- SrCl2: density (experimental) 3.094 g/cm³
- Mn4Mg(AsO4)2(OH)4(H2O)4 (akrochordite): density (experimental) 3.26 g/cm³
- Ba5Al7Si11N25 (orthorhombic, calculated from X-ray cell): density (experimental) 4.226 g/cm³
- Al2O3 (ruby, Cr-doped, 1.6e19 cm-3, 300 K): density (experimental) 3.99 g/cm³
- Mn14CuFe(AsO4)(AsO3)5(SiO4)2(OH)6 (R3, dixenite, measured specific gravity): density (experimental) 4.36 g/cm³
- Ca(N3)2 (Fddd): density (experimental) 2.2 g/cm³
- Ag (printed as specific gravity): density (experimental) 10.517 g/cm³
- Cu2Cl2(OH)2 (hexagonal): density (experimental) 3.78 g/cm³
- CrO(OH) (Pnma, bracewellite, X-ray density): density (experimental) 4.286 g/cm³
- BaThO3 (Pm-3m, cubic perovskite, theoretical density): density (experimental) 7.63 g/cm³
- NdS2: density (experimental) 5.34 g/cm³
- K2O (cubic, printed as specific gravity, 293 K): density (experimental) 2.32 g/cm³
- Si3N4 (P63/m, β): density (experimental) 3.187 g/cm³
- ZrO2 (ceramic, structural zirconia ceramic): density (experimental) 6.1 g/cm³
- BaSO4 (baryte): density (experimental) 4.45 g/cm³
- Ca4Al2O6(SO4)(H2O)12: density (experimental) 1.95 g/cm³
- Cs2LiYBr6 (Ce-doped): density (experimental) 4.1 g/cm³
- Na4Al3Si3O12Cl (sodalite, 298 K): density (experimental) 2.326 g/cm³
- PbO (Pbcm, yellow, orthorhombic (massicot), 303 K): density (experimental) 9.64 g/cm³
- Ge2Se6(N2H5)4 (tetragonal, calculated from X-ray cell): density (experimental) 2.814 g/cm³
- La (298 K): density (experimental) 6.15 g/cm³
- K2Na4Ca3Ti2Be4Si12O38 (Fddd, odintsovite, calculated from X-ray cell): density (experimental) 2.91 g/cm³
- LiH (298 K): density (experimental) 0.774 g/cm³
- HfSi2 (orthorhombic, theoretical density): density (experimental) 8.03 g/cm³
- Na (Im-3m, bcc, 5 K): density (experimental) 1.013 g/cm³
- Cu (solid at the melting point): density (experimental) 8.32 g/cm³
- Cd (hexagonal, 298 K): density (experimental) 8.65 g/cm³
- Al3Ba10Ge7 (P63/mcm): density (experimental) 4.77 g/cm³
- K2CrO4 (329.8 K): density (experimental) 2.7216 g/cm³
- PbBi2S4 (Pnma, galenobismutite, from X-ray cell): density (experimental) 7.12 g/cm³
- BaSm5Al3Si9N20O (trigonal, calculated from lattice parameters, 200 K): density (experimental) 5.236 g/cm³
- ZnAl2O4 (gahnite, specific gravity, 298 K): density (experimental) 4.62 g/cm³